compound & method & thermal conductivity [W/(m K)] \\
\hline
Si0.8Ge0.2 (polycrystal, 2.2e+20 carriers per cm³, lattice part, n-type, P-doped, grain size 1-10 um, approximate, 298 K) & experiment & 3.8 \\
C (Fd-3m, diamond, isotopically purified, 0.07% 13C, approximate, 298 K) & experiment & 3300 \\
CsBi4Te6 (along parallel to layers, 298 K) & experiment & 1.5 \\
TiO2 (polycrystal, listed density 4157 kg/m3, 800 K) & experiment & 3.94 \\
BN (hexagonal, bulk, boron-10 isotopically enriched, in the basal plane) & experiment & 585 \\
Ga2O3 (Mg-doped, 293 K) & experiment & 21 \\
La3S4 (approximate, 300 K) & experiment & 2.5 \\
AlN (P63mc, ceramic, wurtzite, sintered with CaO-YF3 additive, 1600 C) & experiment & 200 \\
SiC (ceramic, sintered, 298 K) & experiment & 125.6 \\
Cd (along a, 298 K) & experiment & 104 \\
Cu (RRR=300, 160 K) & experiment & 421.2 \\
Ni (150 K) & experiment & 121 \\